{"formula": "KF", "source": "experimental", "zone-centre TO phonon [cm⁻¹]": 190}
{"formula": "ZnS0.072Se0.928 (upper of two TO modes)", "source": "experimental", "zone-centre TO phonon [cm⁻¹]": 296.5}
{"formula": "NiO (green NiO, 298 K)", "source": "experimental", "zone-centre TO phonon [cm⁻¹]": 400}
{"formula": "C (Fd-3m, diamond, TO and LO degenerate)", "source": "experimental", "zone-centre TO phonon [cm⁻¹]": 1332.4}
{"formula": "CsF", "source": "experimental", "zone-centre TO phonon [cm⁻¹]": 121}
{"formula": "KF (table mostly at 300 K)", "source": "experimental", "zone-centre TO phonon [cm⁻¹]": 191}
{"formula": "CdS (wurtzite, E1, in the basal plane)", "source": "experimental", "zone-centre TO phonon [cm⁻¹]": 240}
{"formula": "SiC (F-43m, zincblende, 298 K)", "source": "experimental", "zone-centre TO phonon [cm⁻¹]": 794}
{"formula": "Al0.2Ga0.8N (film, E1, GaN-like, in the basal plane)", "source": "experimental", "zone-centre TO phonon [cm⁻¹]": 570.3}
{"formula": "Si (n-type (111) wafer substrate, first-order optical phonon, 298 K)", "source": "experimental", "zone-centre TO phonon [cm⁻¹]": 521}
{"formula": "NaCl (table mostly at 300 K)", "source": "experimental", "zone-centre TO phonon [cm⁻¹]": 165}
{"formula": "C (Fd-3m, diamond, isotopically enriched 12C, degenerate TO/LO, 298 K)", "source": "experimental", "zone-centre TO phonon [cm⁻¹]": 1333}
{"formula": "CdS (P63mc, wurtzite)", "source": "experimental", "zone-centre TO phonon [cm⁻¹]": 243}
{"formula": "In0.53Ga0.47As (zincblende, InAs-type mode, grown on (111) InP, 298 K)", "source": "experimental", "zone-centre TO phonon [cm⁻¹]": 226}
{"formula": "CuCl", "source": "experimental", "zone-centre TO phonon [cm⁻¹]": 181}
{"formula": "CdTe (300 K)", "source": "experimental", "zone-centre TO phonon [cm⁻¹]": 140}
{"formula": "Cd0.1Zn0.9Te (CdTe-like mode, 300 K)", "source": "experimental", "zone-centre TO phonon [cm⁻¹]": 158}
{"formula": "NaCl (Fm-3m, NaCl structure, 80 K)", "source": "experimental", "zone-centre TO phonon [cm⁻¹]": 173}
{"formula": "Mg0.47Zn0.53O (film, cubic, higher-frequency, stronger of two TO modes)", "source": "experimental", "zone-centre TO phonon [cm⁻¹]": 436}
{"formula": "Ge (film, polycrystalline evaporated film)", "source": "experimental", "zone-centre TO phonon [cm⁻¹]": 300}
{"formula": "AlAs (F-43m, film, zinc blende, 0.5 um layer on GaAs, 37 K)", "source": "experimental", "zone-centre TO phonon [cm⁻¹]": 361}
{"formula": "Si (diamond, unstrained bulk)", "source": "experimental", "zone-centre TO phonon [cm⁻¹]": 520}
{"formula": "GaAs (cubic)", "source": "experimental", "zone-centre TO phonon [cm⁻¹]": 268.6}
{"formula": "LiCl", "source": "experimental", "zone-centre TO phonon [cm⁻¹]": 191.1}
{"formula": "GaInP2 (disordered zincblende alloy, upper of two TO modes, random alloy, approximate)", "source": "experimental", "zone-centre TO phonon [cm⁻¹]": 372}
{"formula": "MgO (derived from assignment of two-phonon Raman spectrum)", "source": "experimental", "zone-centre TO phonon [cm⁻¹]": 398}
{"formula": "HgSe (F-43m, cubic)", "source": "experimental", "zone-centre TO phonon [cm⁻¹]": 121}
{"formula": "RbI", "source": "experimental", "zone-centre TO phonon [cm⁻¹]": 74.32}
{"formula": "RbF (Fm-3m, NaCl structure, 80 K)", "source": "experimental", "zone-centre TO phonon [cm⁻¹]": 163}
{"formula": "LiF (Fm-3m, NaCl type)", "source": "experimental", "zone-centre TO phonon [cm⁻¹]": 306}
{"formula": "Si (F2g mode, bulk wafer)", "source": "experimental", "zone-centre TO phonon [cm⁻¹]": 519.4}
{"formula": "CuCl (F-43m, zincblende, probably at 40 K)", "source": "experimental", "zone-centre TO phonon [cm⁻¹]": 172}